Laboratory data

Measurements on Te (for Te, along c, 578 to 673 K) yield a diffusion prefactor D0 of 130 cm²/s.
Measurements on Si (undoped, vacancy contribution to self-diffusion, for Si) yield a diffusion prefactor D0 of 20 cm²/s.
By experiment, one obtains for Fe (α, dilute solution, for C, 293 to 773 K) a diffusion prefactor D0 of 0.0029 cm²/s.
By experiment, one obtains for Zr0.9804Nb0.0196 (for Zr, 1173 to 1473 K) a diffusion prefactor D0 of 0.00015 cm²/s.
By experiment, one obtains for Si (intrinsic Si, singly negative vacancy component, for As) a diffusion prefactor D0 of 12 cm²/s.
Measurements on GaAs (for Ag, 700 to 1250 K) yield a diffusion prefactor D0 of 25 cm²/s.
Measurements on Ni0.154Pd0.846 (chemical interdiffusion, for Ni, 900 to 1200 K) yield a diffusion prefactor D0 of 0.86 cm²/s.
By experiment, one obtains for Si (for H, along [111]) a diffusion prefactor D0 of 0.01 cm²/s.
By experiment, one obtains for Cu (for Zn) a diffusion prefactor D0 of 0.21 cm²/s.
By experiment, one obtains for Be (α, hcp, for H, 473 to 1273 K) a diffusion prefactor D0 of 2.3e-07 cm²/s.
Measurements on Co0.806Ni0.194 (polycrystal, contains 0.1-0.2% Mg, for Ni, 1433 to 1683 K) yield a diffusion prefactor D0 of 1.9 cm²/s.
Measurements on Nb0.631Zr0.369 (for Nb) yield a diffusion prefactor D0 of 3.3 cm²/s.
By experiment, one obtains for CaTiSiO5 (titanite, approximate value, for He) a diffusion prefactor D0 of 60 cm²/s.
By experiment, one obtains for Fe0.657Mn0.343 (for Mn, 1263 to 1513 K) a diffusion prefactor D0 of 0.073 cm²/s.
Measurements on U (γ, bcc, for U, 1073 to 1323 K) yield a diffusion prefactor D0 of 0.0018 cm²/s.
Measurements on Ni (Fm-3m, fcc, for Ni) yield a diffusion prefactor D0 of 1.3 cm²/s.
By experiment, one obtains for Fe (α, paramagnetic, for Fe, 1043 to 1157 K) a diffusion prefactor D0 of 2 cm²/s.
By experiment, one obtains for TiO2 (P42/mnm, rutile, 3He, for He, along c) a diffusion prefactor D0 of 0.00017 cm²/s.
By experiment, one obtains for Mo (chemical diffusion, for N, 1573 to 2273 K) a diffusion prefactor D0 of 0.0043 cm²/s.
Measurements on SiO2 (amorphous, fused silica, Herasil silica glass, homogeneous, for Na, 1473 to 1673 K) yield a diffusion prefactor D0 of 0.00079 cm²/s.
By experiment, one obtains for Pd (above 100 K, for D) a diffusion prefactor D0 of 0.0017 cm²/s.
By experiment, one obtains for InP (for S, 858 to 981 K) a diffusion prefactor D0 of 0.00036 cm²/s.
By experiment, one obtains for Cu (infinite dilution, for As) a diffusion prefactor D0 of 0.12 cm²/s.
By experiment, one obtains for KMg3AlSi3O10(OH)2 (phlogopite, natural phlogopite with 4% annite, hydrothermal conditions, for Ar, 873 to 1173 K) a diffusion prefactor D0 of 0.75 cm²/s.